Values from experiment

## CdTe (70 to 140 K annealing stage after irradiation, assignment to Te interstitial tentative, for Te)
Measured results
interstitial migration energy: 0.2 eV

## Fe (α, for Fe)
Measured results
interstitial migration energy: 0.3 eV

## Al (single self-interstitial, <100> split configuration, electron-irradiated, for Al)
Measured results
interstitial migration energy: 0.115 eV

## AgBr (collinear interstitialcy mechanism, approximate value, for Ag)
Measured results
interstitial migration energy: 0.1 eV